Reported measurements

Ga0.92Al0.08As (film, 1.3e+18 carriers per cm³, n-type, S-doped, as grown, Hall, 77 K) by measurement -> electron mobility 390 cm²/(V s)
AlAs (F-43m, 1e+17 carriers per cm³, zincblende, n-type, donor density 1e17 cm-3, 300 K) by measurement -> electron mobility 280 cm²/(V s)
GaSb (low-field) by measurement -> electron mobility 4000 cm²/(V s)
Ge (approximate, prefactor of T^-3/2 law at 300 K, drift, 300 K) by measurement -> electron mobility 3800 cm²/(V s)
InP (F-43m, 6e+15 carriers per cm³, zincblende, 77 K) by measurement -> electron mobility 23400 cm²/(V s)
TiO2 (P42/mnm, rutile, approximate, Hall, 298 K) by measurement -> electron mobility 0.4 cm²/(V s)
MoS2 (approximate typical bulk value, carrier density 1e16-1e17 cm-3, Hall, 298 K) by measurement -> electron mobility 100 cm²/(V s)
GaN (P63mc, film, 1.8e+17 carriers per cm³, wurtzite, n-type, 3 um epilayer on c-axis sapphire, GaN buffer, Hall, 300 K) by measurement -> electron mobility 301 cm²/(V s)